Experimental results

When NaHfF5 is measured, the melting point is 557 °C. Researchers measured NbF5 and found that its melting point is 76 °C. When NpI3 is measured, the melting point is 770 °C. When CdI2 (α) is measured, the melting point is 388 °C. When BeO (hexagonal) is measured, the melting point is 2577 °C. Researchers measured BeO (α) and found that its melting point is 2570 °C. When K5P3O10 is measured, the melting point is 620 °C. When Na2SiO3(H2O)9 is measured, the melting point is 44 °C. Researchers measured MnTiO3 (pyrophanite) and found that its melting point is 1360 °C. Researchers measured H2SO4(H2O)4 and found that its melting point is -28.27 °C. When AgGaTe2 is measured, the melting point is 714 °C. Researchers measured AuSn4 (incongruent) and found that its melting point is 252 °C. When Zn2(MoO4)(TeO3) (monoclinic, congruent, approximate) is measured, the melting point is 831 °C. Researchers measured Ag8SiTe6 and found that its melting point is 870 °C. Researchers measured Cs0.7K0.3Cl (solid solution at melting minimum) and found that its melting point is 610 °C. When PdBr2 is measured, the melting point is 717 °C.